When Al (at 10000 nm, polished surface) is measured, the reflectance is 97 %.
When Cu0.735Ni0.265 (at 589.3 nm, composition converted from 25 wt% Ni) is measured, the reflectance is 64 %.
When PbFe4O7 (P312, at 589 nm, plumboferrite, higher of two polarisations) is measured, the reflectance is 24.3 %.
Researchers measured PbSb2S4 (at 470 nm, zinkenite, in air; composition reported between PbSb2S4 and Pb6Sb14S27, along c) and found that its reflectance is 44.63 %.
Researchers measured Pb9As4S15 (R3m, at 640 nm, gratonite, R2, polished section) and found that its reflectance is 34.2 %.
Researchers measured AgBi3S5 (C2/m, at 640 nm, pavonite, R2, higher of two polarised values) and found that its reflectance is 46.4 %.
Researchers measured Na (at 435 nm) and found that its reflectance is 94.8 %.
When Fe7S8 (at 546 nm, pyrrhotite, monoclinic, R_o, lower principal reflectance) is measured, the reflectance is 34.8 %.
Researchers measured Pt (film, at 10000 nm, freshly evaporated) and found that its reflectance is 96.2 %.
When PbHgCu3BiSe5 (at 400 nm, petrovicite, R2, polished section) is measured, the reflectance is 44.4 %.
When CuS (P63/mmc, at 640 nm, covellite, polarised, R2 of the R1-R2 pair) is measured, the reflectance is 20.2 %.
When Cu (at 488 nm) is measured, the reflectance is 58 %.
Researchers measured Cd (at 12030 nm, cast) and found that its reflectance is 98.2 %.
Researchers measured Au (film, at 10000 nm) and found that its reflectance is 98.4 %.
Researchers measured Te (P3121, at 540 nm, trigonal, along c) and found that its reflectance is 67.5 %.
When Ni (at 590 nm, mean reflectance) is measured, the reflectance is 62 %.
When PbSb2S4 (at 650 nm, zinkenite, in air; composition reported between PbSb2S4 and Pb6Sb14S27, along c) is measured, the reflectance is 39.33 %.
When Fe (at 248 nm, from measured n and k) is measured, the reflectance is 43 %.
When Ni (at 600 nm, thick layer) is measured, the reflectance is 65 %.
When Ag (at 200 nm, mainly polished surfaces, 298 K) is measured, the reflectance is 25 %.
Researchers measured Sn (at 589 nm) and found that its reflectance is 82 %.
When Ni11As8 (at 1000 nm, maucherite, in air, unpolarised, mean over grains) is measured, the reflectance is 64.4 %.
Researchers measured NiS (R3m, millerite, visible) and found that its reflectance is 54 %.
When NiS (at 546 nm, millerite, R'e, section may not be exactly parallel to c, along c) is measured, the reflectance is 56.2 %.
When Fe2O3 (at 300 nm, haematite) is measured, the reflectance is 23 %.
Researchers measured FeS2 (Pa-3, at 370 nm, pyrite, in air, mean of natural samples) and found that its reflectance is 36.6 %.
Researchers measured Au (at 4000 nm) and found that its reflectance is 98 %.
Researchers measured Ag (at 600 nm) and found that its reflectance is 98.9 %.
Researchers measured NiAs2 (Pnnm, at 640 nm, rammelsbergite, R2, polished section) and found that its reflectance is 57.3 %.
When WC (at 470 nm) is measured, the reflectance is 45.5 %.
When Ag3SbS3 (pyrargyrite, red light) is measured, the reflectance is 24.5 %.
Researchers measured CaWO4 (at 546 nm, scheelite, in air, ordinary ray, natural mineral, in the basal plane) and found that its reflectance is 9.8 %.